Values from experiment

According to lab measurements, NbSe2 (film, bilayer, not bulk) has a superconducting temperature of 5.8 K.
According to lab measurements, Nb3Al (amorphous or highly disordered) has a superconducting temperature of 2 K.
In the laboratory, Tl2Ba2Ca3Cu4O12 (Tl-2234, prepared from Tl:Ba:Ca:Cu = 1.5:2:3.5:4 mixture) shows a superconducting temperature of 114 K.
According to lab measurements, Ga (amorphous, amorphous or highly disordered) has a superconducting temperature of 8.4 K.
In the laboratory, Nb3Si (Pm-3n, A15, shock-synthesised minority phase, A15 identification probable not conclusive) shows a superconducting temperature of 18 K.
According to lab measurements, MgB2 (film, MBE-grown on ZnO (0001) with 15 nm Ti buffer layer) has a superconducting temperature of 36 K.
In the laboratory, Tl2Ba2Ca2Cu3O10 (ceramic, 2223, tetragonal, zero resistance; annealed 150 h at 750 C in sealed evacuated quartz; nominal Tl1.7Ba2Ca2.3Cu3Oz) shows a superconducting temperature of 125.8 K.
In the laboratory, YBa2Cu3O6.88 (powder, orthorhombic Y123, 97% orthorhombic phase, BaCuO2 impurity) shows a superconducting temperature of 90.5 K.
According to lab measurements, Zn (polycrystal, transition midpoint, preliminary experiment) has a superconducting temperature of 0.85 K.
In the laboratory, TaC (film) shows a superconducting temperature of 5.09 K.
According to lab measurements, Nb3Ge0.83Si0.17 (Pm-3n, film, A15, midpoint, before room-temperature aging) has a superconducting temperature of 22 K.
In the laboratory, B2LuRu (B2LuRu type) shows a superconducting temperature of 9.86 K.
According to lab measurements, La1.85Sr0.15CuO4 (polycrystal, zero-resistivity point, approximate, nominal composition with unspecified oxygen deficiency) has a superconducting temperature of 34 K.
According to lab measurements, ErRh4B4 (re-enters normal ferromagnetic state near 1 K) has a superconducting temperature of 8.5 K.
In the laboratory, YBa2Cu3O7 (film, mixed (110)/(103) orientation on (110) SrTiO3) shows a superconducting temperature of 91 K.
According to lab measurements, Bi2Sr2CuO6 (Cccm, maximum value) has a superconducting temperature of 10 K.
According to lab measurements, Bi2Sr2CaCu2O8 (tetragonal 2212) has a superconducting temperature of 84 K.
According to lab measurements, La (one of two values listed) has a superconducting temperature of 4.8 K.
In the laboratory, Ti0.50V0.50 shows a superconducting temperature of 7.4 K.
According to lab measurements, Eu0.01La0.99 has a superconducting temperature of 3.8 K.
According to lab measurements, Zr (amorphous, approximate, strongly disordered) has a superconducting temperature of 3 K.
In the laboratory, Tl0.5Pb0.5Sr2Ca0.8Y0.2Cu2O7 (nominal oxygen content) shows a superconducting temperature of 108 K.
In the laboratory, (La0.925Sr0.075)2Cu0.9Sn0.1O4 shows a superconducting temperature of 27 K.
In the laboratory, Pb (crystalline) shows a superconducting temperature of 7.2 K.
In the laboratory, CoLu3 shows a superconducting temperature of 0.35 K.
In the laboratory, NbN0.96 shows a superconducting temperature of 15.2 K.
In the laboratory, Nb3Si (P42/n, Ti3P type) shows a superconducting temperature of 0.29 K.
According to lab measurements, V3(Ga0.999Zn0.001) (Pm-3n, Cr3Si type) has a superconducting temperature of 10.2 K.
According to lab measurements, Bi2Sr2CaCu2O8 (Bi-2212) has a superconducting temperature of 80 K.
In the laboratory, TaNb2HfZrTi (Im-3m, polycrystal, bcc, zero-field cooled, 1 mT, arc-melted) shows a superconducting temperature of 7.82 K.
In the laboratory, Hg (solid, approximate, resistance drops to zero) shows a superconducting temperature of 4.2 K.
According to lab measurements, Bi2Sr2Ca2Cu3O10 (film, 2223, zero resistance, 180 nm MOCVD film grown at 6 nm/h) has a superconducting temperature of 93 K.